Laboratory data

| formula | standard entropy [cal/(mol K)], measured |
|---|---|
| Cu(IO3)2(H2O) (298 K) | 59.1 |
| Rh (298.15 K) | 7.542 |
| CoCl2 (CdCl2 type, 298 K) | 26.21 |
| Na (298 K) | 12.2 |
| HgBr2 (298 K) | 40.71 |
| Al(OH)3 (gibbsite, 298 K) | 16.75 |
| BaMoO4 (298 K) | 34.5 |
| TlF (298 K) | 22.87 |
| Ca (Fm-3m, fcc) | 9.95 |
| PbMoO4 (wulfenite, tetragonal, 298 K) | 39.7 |
| MgSiO3 (298 K) | 16.2 |
| HgI (298 K) | 28.1 |